Reported measurements

[measured] Sn (I41/amd, β (body-centered tetragonal)): elastic constant C11 = 73.4 GPa
[measured] Fe0.813Ga0.187: elastic constant C11 = 196 GPa
[measured] MgAl2O4 (spinel, 293 K): elastic constant C11 = 282.9 GPa
[measured] H2O (hexagonal ice, 257 K): elastic constant C11 = 13.5 GPa
[measured] ZnS (zinc blende, 298 K): elastic constant C11 = 107.9 GPa
[measured] Ge (cubic): elastic constant C11 = 128.4 GPa
[measured] Fe (Im-3m, bcc, adiabatic, 300 K): elastic constant C11 = 230.1 GPa
[measured] SiO2 (quartz, average of three determinations, natural quartz, constant field, IRE 1945 axes): elastic constant C11 = 86.53 GPa